| composition | superconducting temperature [K], experimental |
|---|---|
| Zr0.70Rh0.30 (amorphous, as-prepared, not annealed) | 4.4 |
| (Tl0.5Pb0.5)Sr2CaCu2O7 (Tl-1212) | 80 |
| Cu0.15In0.85 (film) | 3.75 |
| V3Ge | 6 |
| TmBa2Cu4O8 (Cmmm, 124, maximum Tc) | 79 |
| YBa2Cu3O7 (film, zero resistance, thermal CVD film grown at 700 C) | 83 |
| BiIn2 (hexagonal, disordered) | 5.6 |
| Bi2Sr2CaCu2O8 (orthorhombic) | 81 |
| Nb3Sn (fast-neutron irradiated 4x10^20 cm^-2, annealed 400 C) | 1.4 |
| Ba4BiPb2TlO12 (ceramic, zero resistance) | 9.8 |
| RuSiTa (oI36) | 3.15 |
| MgCNi3 (cubic perovskite) | 8 |
| DyBa2Cu3O6.95 (orthorhombic 123, approximate, value for the 123 family) | 90 |
| HgBa2Ca5Cu6O14 (P4/mmm, Hg-1256, optimal oxygen content, excess oxygen delta omitted from formula) | 92 |
| V3As (Pm-3n, A15, highest reported, composition may deviate from 3:1) | 0.2 |
| ThFeAsN (ZrCuSiAs type) | 30 |